KF by measurement -> melting point 859.9 °C
Na2S3 by measurement -> melting point 235 °C